Measured properties

Si (interstitial Al, double donor, second donor level (+/++), for Al) | experimental | defect level above the valence band 0.17 eV
Si (0/- transition, amphoteric, at (111)Si/SiO2 interface, approximate, for Pb centre (interfacial Si dangling bond)) | experimental | defect level above the valence band 0.8 eV
C (Fd-3m, diamond, acceptor, substitutional, low boron concentration, for B, 298 K) | experimental | defect level above the valence band 0.378 eV
Si (for Cu) | experimental | defect level above the valence band 0.23 eV
Si (hole trap, quenched, for Cu) | experimental | defect level above the valence band 0.41 eV
Si (substitutional, for Ni) | experimental | defect level above the valence band 0.19 eV
Si (donor, for Mo) | experimental | defect level above the valence band 0.3 eV
Ge (acceptor, for Fe, 300 K) | experimental | defect level above the valence band 0.34 eV
Ag2In2SiS6 (acceptor, from extrinsic photoconductivity maximum, for cation vacancy) | experimental | defect level above the valence band 0.69 eV
GaAs (donor, substitutional, for Ti) | experimental | defect level above the valence band 0.6 eV
SiC (P63mc, 6H, acceptor, one of inequivalent lattice sites, for Al) | experimental | defect level above the valence band 0.249 eV
Si (donor, (0/+), for Si vacancy) | experimental | defect level above the valence band 0.05 eV